Laboratory data

formula	bulk plasmon energy (measured) [eV]
Al (film, 5 Å Al deposited on cleaved CdSe)	15.2
Sn	14.4
TiS2 (all 16 valence electrons, q perpendicular to c, in the basal plane)	22.3
Bi2Sr2CaCu2O8 (in-plane charge-carrier plasmon, extrapolated to zero momentum transfer, in the basal plane)	1
Ge (crystalline)	15.6
Mg (energy where real permittivity is zero)	10.7
Ag (film, resonance shifted by interband transitions)	3.8
BN (hexagonal, pi plasmon peak, not the pi+sigma plasmon)	8.2
C (polycrystal, graphite, pi + sigma plasmon)	27
PbS	15.3
SnO2 (powder, approximate value)	18
NbSe2 (pi plasmon only, q perpendicular to c, in the basal plane)	7.7
C (amorphous, film, evaporated amorphous carbon)	23.6
Be	18.7
Sb	15.2
PbS	14.5
Sn (solid)	13.7
LiC6 (stage 1 graphite intercalation compound, pi-electron plasmon, momentum transfer near 0.1 1/A)	6.3
Na (averaged over plasmon momenta, slightly above long-wavelength limit)	5.9
Be (small-q limit)	19
Bi2Sr2CaCu2O8 (valence band plasmon, q = 0.1 1/A, in the basal plane, 298 K)	19.5
TiSe2 (pi plasmon only, q perpendicular to c, in the basal plane)	6.8
MnCl2	16
Mg (optical plasma resonance, not energy loss, 293 K)	10.2